Experimental results

compound, source, unit cell
"Fe3S4 (greigite, spinel type)", measured, a = 9.88 Å
"YB6 (Pm-3m, polycrystal, CaB6 type, prepared from elements)", measured, a = 4.103 Å
"Mn5O8(OH)2 (double-layer, similar to C6)", measured, a = 2.85 Å
"Tl0.92Ba1.2La0.8CuO4.864 (P4/mmm, Tl1201)", measured, "a = 3.848 Å, c = 9.091 Å"
"Mg2PtSi (P63/mmc, ordered Na3As type)", measured, "a = 4.254 Å, c = 8.542 Å"
CrB (orthorhombic), measured, c = 2.93 Å
"La1.8Ba0.2CuO4 (tetragonal, nominal O4, 298 K)", measured, "a = 3.784 Å, c = 13.323 Å"
"IrSc (Pm-3m, CsCl type)", measured, a = 3.205 Å
BiAlO3 (tetragonal perovskite), measured, "a = 7.61 Å, c = 7.94 Å"
"LuFe4Al8 (I4/mmm, CeMn4Al8 type)", measured, "a = 8.687 Å, c = 4.982 Å"
Ti0.9584Mo0.0416 (orthorhombic α'' martensite), measured, "a = 2.994 Å, b = 4.99 Å, c = 4.644 Å"
MnLi(PO3)3, measured, "a = 8.673 Å, b = 8.755 Å, c = 8.447 Å"
CdTeO3 (cubic), measured, a = 5.34 Å
"Li1.25Fe0.25Ti1.5O4 (spinel, superstructure on octahedral sites)", measured, a = 8.36 Å
NiAsS (F1 type (cubic)), measured, a = 5.68 Å
"LaMn0.95O3 (ceramic, rhombohedral, nominal composition, hexagonal axes)", measured, "a = 5.524 Å, c = 13.31 Å"